[experimental] Zn2PO4(OH) (P-1, at 589 nm, tarbuttite, middle principal value): refractive index = 1.705
[experimental] LiNbO3 (point group 3m, along c): refractive index = 2.2
[experimental] CaMoO4 (I41/a, least principal value): refractive index = 1.967
[experimental] MnSn(OH)6 (at 589 nm, tetrawickmanite, in the basal plane): refractive index = 1.724
[experimental] AlPO4(H2O)2 (at 589 nm, variscite, another sample, water content may differ, greatest principal value): refractive index = 1.57
[experimental] SiO2 (at 627.8 nm, quartz, absolute index (relative to vacuum), along c, 133 K): refractive index = 1.5526
[experimental] SiO2 (amorphous, at 3706.7 nm, vitreous silica, 298 K): refractive index = 1.3994
[experimental] AlO(OH) (Pnma, at 589 nm, diaspore, greatest principal value): refractive index = 1.75